Experimental results

formula	thermal conductivity (experimental) [W/(m K)]
(Ca2CoO3)0.7CoO2 (973 K)	3
CoSb3 (Im-3, polycrystal, skutterudite, hot-pressed, 98% dense, 298 K)	11.8
Re (600 K)	44.1
TiB2 (773 K)	50
Bi2Te3 (3e+17 carriers per cm³, n-type, 273 K)	3
Ni (99.87% pure, 293 K)	90
Y2O3 (Ia-3, bixbyite, 298 K)	13.6
TiC (CVD coating material)	17
NiB	21.9
Ti (200 K)	25
BeO (1273 K)	28.7
UN (298 K)	17
Cu0.7Zn0.3 (brass, 70% Cu 30% Zn, 273.2 K)	106
Y3Al5O12 (Nd-doped laser crystal, 0.73 wt% Nd2O3)	13
C (diamond, approximate, good quality diamond, 300 K)	2000
Cu (very pure, 293 K)	395
Te (300 K)	1.7
KBr (cubic, 80 K)	14
Sb (293 K)	23
AlN (ceramic, sintered with 5% Y2O3 + 0.5% C, yttrium aluminate second phase)	190
Pb0.5In0.5 (approximate value, 77 K)	9.1
Cu (293 K)	384.9
CrN (cubic, 298 K)	11.7
LiH (polycrystal, pressed sample, 95% pure, in hydrogen, 473 K)	5.73